KC₆ is a metal, with no band gap.

For KSb, the band gap is 0.9 eV.